{"formula": "Al2SiO5 (P-1, kyanite)", "source": "experimental", "density [g/cm³]": 3.6}
{"formula": "ZnTe (300 K)", "source": "experimental", "density [g/cm³]": 5.6}
{"formula": "SiC (nominal value, 300 K)", "source": "experimental", "density [g/cm³]": 3.2}
{"formula": "Na12Mg7(SO4)13(H2O)15 (löweite)", "source": "experimental", "density [g/cm³]": 2.4}
{"formula": "YbCl3", "source": "experimental", "density [g/cm³]": 4}
{"formula": "Pd5Si (P21, monoclinic, calculated from X-ray cell)", "source": "experimental", "density [g/cm³]": 11}
{"formula": "MnO2 (P42/mnm, pyrolusite, calculated from X-ray cell)", "source": "experimental", "density [g/cm³]": 5.1}
{"formula": "Mg (printed as relative density, 298 K)", "source": "experimental", "density [g/cm³]": 1.7}
{"formula": "SiO2 (low quartz, trigonal)", "source": "experimental", "density [g/cm³]": 2.6}
{"formula": "Ba2TiSi2O8 (fresnoite)", "source": "experimental", "density [g/cm³]": 4.4}
{"formula": "LiBF4", "source": "experimental", "density [g/cm³]": 2}
{"formula": "U3O8 (α, theoretical density)", "source": "experimental", "density [g/cm³]": 8.3}
{"formula": "Gd4(SiO4)2OTe (orthorhombic)", "source": "experimental", "density [g/cm³]": 6.9}
{"formula": "CrP", "source": "experimental", "density [g/cm³]": 5.5}
{"formula": "NaCa(PO3)3 (triclinic, crystalline polyphosphate fibre)", "source": "experimental", "density [g/cm³]": 2.9}
{"formula": "Al(H3O)(UO2)(PO4)(OH)3(H2O)3 (ranunculite)", "source": "experimental", "density [g/cm³]": 3.4}
{"formula": "CaAl12O19 (theoretical density)", "source": "experimental", "density [g/cm³]": 3.8}
{"formula": "CaCuAlSi2O6(OH)3 (papagoite, pure mineral)", "source": "experimental", "density [g/cm³]": 3.2}
{"formula": "LiPr(SO4)2 (P21/c, monoclinic)", "source": "experimental", "density [g/cm³]": 3.6}
{"formula": "Ir (Fm-3m, fcc, 293 K)", "source": "experimental", "density [g/cm³]": 23}
{"formula": "Hg0.7Cd0.2Zn0.1S (saukovite, cubic, directly measured density)", "source": "experimental", "density [g/cm³]": 6.7}
{"formula": "Ti (polycrystal, alpha, commercially pure)", "source": "experimental", "density [g/cm³]": 4.5}
{"formula": "MnCl2 (R-3m, scacchite, X-ray density from cell)", "source": "experimental", "density [g/cm³]": 3}
{"formula": "Ag3AsS3 (proustite, natural mineral, specific gravity)", "source": "experimental", "density [g/cm³]": 5.6}
{"formula": "Ni2MnGa (Fm-3m, powder, L21, X-ray density from cell 5.835 A)", "source": "experimental", "density [g/cm³]": 8.1}
{"formula": "K2TiSi6O15 (davanite, calculated from X-ray cell)", "source": "experimental", "density [g/cm³]": 2.8}
{"formula": "KHSi2O5 (orthorhombic, 288 K)", "source": "experimental", "density [g/cm³]": 2.4}
{"formula": "Pu (Im-3m, epsilon, bcc, calculated from unit cell, 763 K)", "source": "experimental", "density [g/cm³]": 17}
{"formula": "NiS (NiAs type)", "source": "experimental", "density [g/cm³]": 5.5}
{"formula": "BAsO4 (tetragonal, 298 K)", "source": "experimental", "density [g/cm³]": 3.6}
{"formula": "Na3Mg3Al2(Si7Al)O22(OH)2 (nyboite, printed as specific gravity)", "source": "experimental", "density [g/cm³]": 3.1}
{"formula": "Y3Al5O12 (Ia-3d, garnet, Ce-doped, 1 at%)", "source": "experimental", "density [g/cm³]": 4.5}